Reported measurements

- Ca3Cr2(SiO4)3 (uvarovite garnet, adiabatic): bulk modulus (experimental) 162 GPa
- NdB6 (from elastic constants, 200 K): bulk modulus (experimental) 205 GPa
- KI (298 K): bulk modulus (experimental) 11.76 GPa
- CaCO3 (R-3c, calcite, aggregate average from elastic constants): bulk modulus (experimental) 76.1 GPa
- Ca (Fm-3m, fcc, annealed, 298 K): bulk modulus (experimental) 17.2 GPa
- Mg2SiO4 (Pnma, olivine, adiabatic, Hill average of single-crystal constants, 298 K): bulk modulus (experimental) 129.2 GPa
- Ti2AlC (polycrystal, 298 K): bulk modulus (experimental) 139.6 GPa
- AgMg (beta', 77 K): bulk modulus (experimental) 68.6 GPa
- Os (hcp): bulk modulus (experimental) 426 GPa
- Ar (Fm-3m, fcc, adiabatic, 0 K): bulk modulus (experimental) 2.9 GPa
- UO2 (Fm-3m, fluorite, adiabatic, from single-crystal constants, 296 K): bulk modulus (experimental) 208.9 GPa
- Cr2O3 (R-3c, α-Al2O3 type (trigonal), adiabatic, Hill average, 293 K): bulk modulus (experimental) 233.9 GPa